[lab-measured] CoFe2O4 (Fd-3m, spinel, ferrimagnetic ordering temperature): Curie temperature = 793 K
[lab-measured] Co1.3Ge0.3Fe1.4O4 (ceramic): Curie temperature = 558 K
[lab-measured] SmCoCu4: Curie temperature = 117 K
[lab-measured] Sr2CrReO6 (double perovskite, ferrimagnetic, approximate): Curie temperature = 625 K
[lab-measured] Sm1.5Gd0.5Fe16CoN2.9 (R-3m, powder, Th2Zn17 type): Curie temperature = 880 K
[lab-measured] HoFeAl (P63/mmc, MgZn2 type): Curie temperature = 92 K
[lab-measured] Ni3Pt (cubic, ordered state): Curie temperature = 288 K
[lab-measured] Pr0.5Dy0.5Fe9 (P6/mmm, polycrystal, hexagonal, CaCu5-derived, nanocrystalline, metastable, milled and annealed): Curie temperature = 341 K
[lab-measured] Ni0.975V0.025: Curie temperature = 543 K
[lab-measured] HfFe2 (P63/mmc, MgZn2 type): Curie temperature = 600 K
[lab-measured] MnAs (simultaneous structural change from MnP type to NiAs type on cooling): Curie temperature = 318 K
[lab-measured] Fe2P0.8B0.2: Curie temperature = 512 K
[lab-measured] Yb2Ti2O7 (pyrochlore, approximate, first-order transition): Curie temperature = 0.24 K
[lab-measured] NpOs2 (Laves): Curie temperature = 9 K
[lab-measured] CsNiF3 (not the form ordering near 2.7 K): Curie temperature = 111 K
[lab-measured] Ga0.95Mn0.05As (film, as-grown, tensile strained epilayer on (Ga,In)As): Curie temperature = 55 K
[lab-measured] FeRhCr0.0833: Curie temperature = 484 K
[lab-measured] TbFe10Cr2 (I4/mmm, ThMn12 type): Curie temperature = 525 K
[lab-measured] Fe0.5Cu0.5Cr2S4 (F-43m, cation-ordered spinel, in 0.2 T field): Curie temperature = 345 K
[lab-measured] Co2TiSn (Fm-3m, Heusler, L2_1): Curie temperature = 370 K
[lab-measured] GdFe2 (crystalline compound): Curie temperature = 793 K
[lab-measured] Ba8Mn2Ge44 (Pm-3n, type-I clathrate, onset of spontaneous magnetisation at 20 G): Curie temperature = 10 K
[lab-measured] FeBe5 (fcc): Curie temperature = 75 K
[lab-measured] Pr0.8Gd0.2B4 (antiferromagnetic below 10.7 K): Curie temperature = 18 K
[lab-measured] SmFe7Co3Si2 (I4/mmm, ThMn12 type): Curie temperature = 765 K
[lab-measured] Sr2FeMoO6 (perovskite): Curie temperature = 420 K
[lab-measured] BaNi2Al2Fe14O27 (polycrystal, W-type): Curie temperature = 690 K
[lab-measured] Nd0.5Sr0.5MnO3 (Pnma, orthorhombic perovskite, approximate; antiferromagnetic below 115 K): Curie temperature = 250 K
[lab-measured] LiZn0.5Mn1.5O4: Curie temperature = 22 K
[lab-measured] MgFe2O4 (ferrimagnetic): Curie temperature = 713 K
[lab-measured] HgCr2Se4: Curie temperature = 106 K
[lab-measured] Ba0.5La0.5Fe11.5Co0.5O19: Curie temperature = 685 K